Measured properties

Experiments find that TiS2 (powder, 298 K) has a unit cell of a = 3.41 Å, c = 5.702 Å. Experiment gives Ca3Fe3GeVO12 (Ia-3d, garnet) a unit cell of a = 12.418 Å. Experiment gives AgLa3SiSe7 (hexagonal) a unit cell of c = 5.987 Å. Experiments find that K4Pt2(P2O5H2)4Cl(H2O)3 (P4/mbm) has a unit cell of a = 13.249 Å, c = 8.146 Å. Experiment gives Na2Mo6Se6 (P63/m) a unit cell of a = 8.629 Å. Experiment gives V3Ga (cubic) a unit cell of a = 4.816 Å. Experiments find that ErFe0.75Mo0.25O3 (orthorhombic) has a unit cell of a = 5.287 Å, b = 5.611 Å, c = 7.681 Å. Experiment gives LuC2 (I4/mmm, CaC2 type, along c) a unit cell of c = 5.964 Å. Experiment gives KFeSi3O8 (Fe-sanidine, monoclinic) a unit cell of a = 8.689 Å, b = 13.12 Å, c = 7.319 Å. Experiments find that C8IrF6 (stage I graphite intercalation compound, c-axis repeat distance) has a unit cell of c = 8.05 Å. Experiments find that Mn11Si19 (P-4n2, tetragonal) has a unit cell of a = 5.518 Å. Experiments find that Cs4O (orthorhombic, 173 K) has a unit cell of a = 16.823 Å, b = 20.525 Å, c = 12.372 Å. Experiment gives NaAl(SiO3)2 (jadeite, diopside type, monoclinic) a unit cell of a = 9.409 Å, b = 8.564 Å, c = 5.22 Å. Experiment gives Nb4AlC3 (P63/mmc, powder, 413 MAX) a unit cell of c = 24.19 Å. Experiments find that Al4.071V0.382Si1.546O9.773 (mullite, V3+, formula from wt% analysis) has a unit cell of a = 7.555 Å, b = 7.711 Å, c = 2.9 Å. Experiments find that BaFe18O27 (W-type) has a unit cell of a = 5.88 Å, c = 32.85 Å. Experiment gives PrO1.83 (fcc) a unit cell of a = 5.469 Å. Experiment gives Y2O3 (precipitate in Ti alloy) a unit cell of a = 10.607 Å. Experiments find that SiC (P63mc, 4H, 298 K) has a unit cell of a = 3.08 Å, c = 10.082 Å. Experiment gives Si3N4 (α) a unit cell of a = 7.81 Å, c = 5.59 Å. Experiments find that PbBi2S4 (galenobismutite) has a unit cell of b = 14.59 Å. Experiment gives Ag2O (cubic C3) a unit cell of a = 4.74 Å. Experiments find that RhPO4 (powder, orthorhombic) has a unit cell of a = 10.391 Å, b = 13.091 Å, c = 6.391 Å. Experiment gives ZrI2 (orthorhombic) a unit cell of a = 3.744 Å, b = 6.831 Å, c = 14.886 Å.